Reported measurements

[experimental] CdSnP2 (I-42d, chalcopyrite, 300 K): electron mobility = 2000 cm²/(V s)
[experimental] Ce2.92S4 (2e+21 carriers per cm³, n-type, heavily doped by cerium excess): electron mobility = 3 cm²/(V s)
[experimental] GaAs (F-43m, 1e+17 carriers per cm³, zincblende, n-type, donor density 1e17 cm-3, 300 K): electron mobility = 4000 cm²/(V s)
[experimental] Al0.4Ga0.6Sb (film, 3.8e+16 carriers per cm³, n-type, Te-doped, in the dark, Hall, 77 K): electron mobility = 91.3 cm²/(V s)
[experimental] SiC (P63mc, 4H, along c, 298 K): electron mobility = 1200 cm²/(V s)
[experimental] ZnO (film, 1.7e+20 carriers per cm³, In-doped, 3 at%, on i-ZnO layer): electron mobility = 12.5 cm²/(V s)
[experimental] CdSe (near-intrinsic impurity level, 400 K): electron mobility = 500 cm²/(V s)
[experimental] InSb (n-type, strongly compensated, ND-NA = 3.6e12 cm-3, 30 K): electron mobility = 150000 cm²/(V s)